Measured properties

Researchers measured CdS (n-type, with Au) and found that its Schottky barrier for electrons is 0.78 eV. When Si (amorphous, film, a-Si:H, hydrogenated amorphous silicon (a-Si:H), with Pt) is measured, the Schottky barrier for electrons is 1.1 eV. When Si (n-type, (100) and (111), with PtSi) is measured, the Schottky barrier for electrons is 0.84 eV. Researchers measured SiC (P63mc, (0001) face, 4H, n-type, contact annealed at 600 C, with Mo) and found that its Schottky barrier for electrons is 1.2 eV. Researchers measured GaAs ((100) face, codeposited film series, pure Au end, with Au) and found that its Schottky barrier for electrons is 0.95 eV. Researchers measured ZnS (n-type, with Mg, 300 K) and found that its Schottky barrier for electrons is 0.82 eV. Researchers measured Si ((111) face, 2 Å V deposited at room temperature on sputter-cleaned (7x7) surface, with V) and found that its Schottky barrier for electrons is 0.67 eV. When Al2O3 (film, evaporated oxide, base electrode interface, with Al, 298 K) is measured, the Schottky barrier for electrons is 1.5 eV. Researchers measured Cs2O (film, approximate, varies with excess Cs and interface, with Ag) and found that its Schottky barrier for electrons is 1 eV. When Ge ((001) face, 1e+15 carriers per cm³, n-type, with thin MgO interlayer between Fe and Ge, with Fe) is measured, the Schottky barrier for electrons is 0.35 eV. Researchers measured Si ((111) face, n-type, epitaxial type-B orientation, with CoSi2) and found that its Schottky barrier for electrons is 0.64 eV. Researchers measured Si ((111) face, n-type Si, polycrystalline metal, UHV cleaved, influenced by cleavage steps, with Au, 80 K) and found that its Schottky barrier for electrons is 0.81 eV. When GaAs (film, epitaxial contact, arsenic-rich MBE surface, with Au) is measured, the Schottky barrier for electrons is 0.81 eV. When SiC (P63mc, 4H, n-type, contact annealed 600 C 10 min in Ar, with W) is measured, the Schottky barrier for electrons is 1.1 eV. When GaAs (effective barrier, n-type, direct contact without SiN interlayer, with Ti) is measured, the Schottky barrier for electrons is 0.67 eV. When SiO2 (amorphous, film, metal Fermi level to SiO2 conduction band edge, MOS structure, with Al) is measured, the Schottky barrier for electrons is 3.2 eV. Researchers measured ZnO ((000-1) face, low-defect crystal, remote oxygen plasma, air-exposed, ideality factor 1.00, with Pt) and found that its Schottky barrier for electrons is 0.39 eV. Researchers measured Ge (n-type, highest reported value, with W, 300 K) and found that its Schottky barrier for electrons is 0.48 eV. Researchers measured Si (n-type, effective barrier, annealed at 450 C, with Al) and found that its Schottky barrier for electrons is 0.71 eV. Researchers measured Si (n-type; average where reported values spread, with Cr, 300 K) and found that its Schottky barrier for electrons is 0.6 eV. Researchers measured GaAs ((100) face, n-type, with Cu) and found that its Schottky barrier for electrons is 0.96 eV. When GaAs (n-type, as deposited, Au-capped Ni film, ideality factor 1.01, with Ni, 300 K) is measured, the Schottky barrier for electrons is 0.86 eV. Researchers measured Ge (n-type, with Cu, 300 K) and found that its Schottky barrier for electrons is 0.52 eV. When SiC (P63mc, (0001) face, 4H, n-type, ideality 1.20, with Ni) is measured, the Schottky barrier for electrons is 1.6 eV. When GaN (corrected for ideality factor, with Ni) is measured, the Schottky barrier for electrons is 0.95 eV. Researchers measured GaP (n-type, with Al, 300 K) and found that its Schottky barrier for electrons is 1.1 eV. Researchers measured GaN (n-type, Ga flux and anneal, with Pb) and found that its Schottky barrier for electrons is 0.73 eV. Researchers measured CdS (chemically prepared surface, with Au, 298 K) and found that its Schottky barrier for electrons is 0.68 eV. When GaAs (n-type, polycrystalline silicide contact, with WSi0.6) is measured, the Schottky barrier for electrons is 0.7 eV. Researchers measured Si ((111) face, thin interfacial oxide, electrodeposited Pt, at 10 kHz, with Pt) and found that its Schottky barrier for electrons is 0.72 eV. Researchers measured GaAs (approximate, contact annealed at 450 C, with Ti) and found that its Schottky barrier for electrons is 0.84 eV. Researchers measured GaAs ((100) face, n-type, clean surface, with Mg) and found that its Schottky barrier for electrons is 0.66 eV.